{"formula": "Si (acceptor, substitutional, for Ni)", "source": "experimental", "defect level below the conduction band [eV]": 0.47}
{"formula": "Si (-/0 transition, for self-interstitial)", "source": "experimental", "defect level below the conduction band [eV]": 0.39}
{"formula": "Si (electron trap E2, n-type Czochralski, for carbon-oxygen-hydrogen complex)", "source": "experimental", "defect level below the conduction band [eV]": 0.14}
{"formula": "SiC (P63mc, 6H, tentative assignment, n-type, electron-irradiated, for C vacancy)", "source": "experimental", "defect level below the conduction band [eV]": 0.5}
{"formula": "Si (acceptor, Si-A center, electron-irradiated n-type, for vacancy-oxygen pair)", "source": "experimental", "defect level below the conduction band [eV]": 0.17}
{"formula": "Ge (donor (+/0), substitutional, for S)", "source": "experimental", "defect level below the conduction band [eV]": 0.3}
{"formula": "Si (donor, thermal donor formed by heat treatment near 450 C, for SiO4 oxygen complex)", "source": "experimental", "defect level below the conduction band [eV]": 0.13}
{"formula": "Si (irradiated, oxygen-containing crystal, for vacancy-oxygen pair)", "source": "experimental", "defect level below the conduction band [eV]": 0.17}
{"formula": "CdTe (donor, V_Te+, attributed, for Te vacancy)", "source": "experimental", "defect level below the conduction band [eV]": 1.1}
{"formula": "Si (for vacancy-oxygen pair (A-centre))", "source": "experimental", "defect level below the conduction band [eV]": 0.17}
{"formula": "Si (interstitial, shallower electron trap E1, for V)", "source": "experimental", "defect level below the conduction band [eV]": 0.16}
{"formula": "GaN (carbon-related, for C)", "source": "experimental", "defect level below the conduction band [eV]": 3.28}
{"formula": "Si (acceptor, approximate, irradiation-induced, for vacancy-phosphorus complex (E center))", "source": "experimental", "defect level below the conduction band [eV]": 0.4}
{"formula": "Si (acceptor, for vacancy-oxygen complex (A centre))", "source": "experimental", "defect level below the conduction band [eV]": 0.18}
{"formula": "GaAs (donor, for Se)", "source": "experimental", "defect level below the conduction band [eV]": 0.005}
{"formula": "GaN (acceptor, n-type, 0.2-2.5 MeV irradiated, proposed identity, for Ga vacancy-N interstitial complex)", "source": "experimental", "defect level below the conduction band [eV]": 0.2}
{"formula": "ZnO (for Zn interstitial)", "source": "experimental", "defect level below the conduction band [eV]": 0.05}
{"formula": "SnO2 (P42/mnm, rutile, donor, for O vacancy)", "source": "experimental", "defect level below the conduction band [eV]": 0.15}
{"formula": "Si (acceptor, n-type, for Pt)", "source": "experimental", "defect level below the conduction band [eV]": 0.26}
{"formula": "Lu2O3 (3+ ground state, optical photoionization threshold, approximate, for Tb)", "source": "experimental", "defect level below the conduction band [eV]": 4.8}
{"formula": "C (film, diamond, ground state of negatively charged Si-V, optical threshold, for silicon-vacancy complex)", "source": "experimental", "defect level below the conduction band [eV]": 2.1}
{"formula": "InP (film, electron trap, tentative assignment, possibly involving Fe or Mn, thermal activation energy, for phosphorus vacancy-defect complex)", "source": "experimental", "defect level below the conduction band [eV]": 0.43}
{"formula": "Si (donor, for Au)", "source": "experimental", "defect level below the conduction band [eV]": 0.85}
{"formula": "GaN (acceptor, C on N site related, n-type GaN, for C)", "source": "experimental", "defect level below the conduction band [eV]": 3.28}
{"formula": "ZnO (donor, for excess Zn)", "source": "experimental", "defect level below the conduction band [eV]": 0.05}
{"formula": "RbI (thermal ionization energy of F' centre, from thermal lifetime, for F' centre (anion vacancy with two electrons))", "source": "experimental", "defect level below the conduction band [eV]": 0.24}
{"formula": "InP (donor, Ti4+/Ti3+, for Ti)", "source": "experimental", "defect level below the conduction band [eV]": 0.62}
{"formula": "GaP (F-43m, zincblende, deep acceptor, for Cr)", "source": "experimental", "defect level below the conduction band [eV]": 1.2}
{"formula": "Si (donor, for Sb)", "source": "experimental", "defect level below the conduction band [eV]": 0.0426}
{"formula": "Si (donor, for N)", "source": "experimental", "defect level below the conduction band [eV]": 0.045}
{"formula": "Si (shallow donor, for Li)", "source": "experimental", "defect level below the conduction band [eV]": 0.033}
{"formula": "GaN (film, deep donor, neutron-irradiated undoped n-type, for Ga interstitial)", "source": "experimental", "defect level below the conduction band [eV]": 0.8}